Laboratory data

Ni49.5Ti50.5 (film, martensite) by measurement -> Young's modulus 89.3 GPa
Ag0.5Pd0.5 by measurement -> Young's modulus 137 GPa
Ti (hcp) by measurement -> Young's modulus 118 GPa
SiO2 (amorphous, film, thermal oxide, approximate) by measurement -> Young's modulus 70 GPa
B4C (ceramic, dense single-phase, 298 K) by measurement -> Young's modulus 457 GPa
Cu (polycrystal, commercially pure C1100, O60 temper, tensile, 293 K) by measurement -> Young's modulus 115 GPa
Ta (293 K) by measurement -> Young's modulus 186 GPa
Pt (fcc, 298 K) by measurement -> Young's modulus 173.2 GPa